Experimental results

According to lab measurements, Si has a heat of fusion of 50.2 kJ/mol.
According to lab measurements, OsO4 (monoclinic) has a heat of fusion of 14.27 kJ/mol.
According to lab measurements, CsF has a heat of fusion of 22 kJ/mol.
According to lab measurements, SbCl3 has a heat of fusion of 13 kJ/mol.
In the laboratory, Ca2B2O5 shows a heat of fusion of 100.86 kJ/mol.
According to lab measurements, CaAl2Si2O8 (anorthite, synthetic anorthite) has a heat of fusion of 123 kJ/mol.
According to lab measurements, NpF6 has a heat of fusion of 17.524 kJ/mol.
According to lab measurements, Pb2SiO4 has a heat of fusion of 51 kJ/mol.